Laboratory data

Q: What cohesive energy has been measured for Zn?
A: 31.04 kcal/mol.

Q: What cohesive energy has been measured for KH (atomization energy per formula unit)?
A: 88 kcal/mol.

Q: What cohesive energy has been measured for CuBr?
A: 133 kcal/mol.

Task: give the experimental result for Bi (rhombohedral, atomization enthalpy at 298 K, 298 K).
Answer: cohesive energy 50 kcal/mol